Measured properties

## Fe0.651Ni0.337Mo0.012 (2Mo-34.5Ni-63.5Fe wt%, cold rolled and hydrogen annealed)
Measured results
Curie temperature: 160 °C

## YCo5 (P6/mmm, CaCu5 type)
Measured results
Curie temperature: 700 °C

## Sr0.806La0.236Fe11.902O19 (P63/mmc, ceramic, M-type)
Measured results
Curie temperature: 447 °C

## MgFe2O4 (magnesioferrite)
Measured results
Curie temperature: 440 °C